Cu (commercially pure) was studied experimentally, and its Poisson's ratio equals 0.36. As measured, Ag (-S12/S11, from single-crystal elastic constants, along [100], 298 K) is found to have a Poisson's ratio of 0.43. As measured, Ti (P63/mmc, α (hcp), high purity, 298 K) is found to have a Poisson's ratio of 0.34.